Values from experiment

| compound | superconducting temperature [K], experimental |
|---|---|
| Ta33.5Nb33.5Hf11Y7.37Mo3.63Ti11 (Im-3m, bcc, arc-melted, nominal composition) | 6.7 |
| Nb0.40Ti0.30Zr0.30 (bcc) | 9.5 |
| SrTiO3 (1e+20 carriers per cm³) | 0.38 |
| Nb0.1Mo0.9 (bcc) | 0.3 |
| CoLa3 (Pnma, D0_11) | 4.3 |
| Zr2Co | 6.3 |
| Ge2La (disordered ThSi2 type, orthorhombic) | 1.5 |
| FeSr2NdCu2O6 (P4/mmm, highest Tc, O6+delta) | 50 |